Experimental results

Task: give the experimental result for La3InS6 (La3InS6 type).
Answer: unit cell a = 16.912 Å

Q: What unit cell has been measured for CsNa2(OH)3(H2O)6?
A: a = 13.951 Å, b = 6.089 Å, c = 12.508 Å.

Task: give the experimental result for Ti0.96Al0.02Ga0.02 (α (hcp), annealed at 1270 C for 3 h).
Answer: unit cell a = 2.941 Å, c = 4.685 Å

Q: What unit cell has been measured for Tc4Si7 (tP44 chimney-ladder)?
A: a = 5.737 Å, c = 18.1 Å.

Q: What unit cell has been measured for CsSnI3 (P4/mbm, tetragonal perovskite, 350 K)?
A: a = 8.718 Å, c = 6.191 Å.

Task: give the experimental result for TiPd (polycrystal, B19).
Answer: unit cell a = 4.89 Å, b = 2.81 Å, c = 4.56 Å

Task: give the experimental result for KScBP2O8(OH) (triclinic).
Answer: unit cell a = 5.27 Å, b = 8.274 Å, c = 8.389 Å

Q: What unit cell has been measured for LaNi2B2C (I4/mmm, 298 K)?
A: c = 9.824 Å.

Task: give the experimental result for Sm0.7Tm0.3S (film, polycrystalline film).
Answer: unit cell a = 5.86 Å

Q: What unit cell has been measured for K2ZrF6 (orthorhombic)?
A: a = 6.58 Å, b = 11.4 Å, c = 6.94 Å.

Task: give the experimental result for LaBi4FeTi3O15 (orthorhombic).
Answer: unit cell a = 5.442 Å, b = 5.452 Å, c = 41.29 Å

Q: What unit cell has been measured for KAlSi3O8 (microcline)?
A: a = 8.578 Å, b = 12.96 Å, c = 7.211 Å.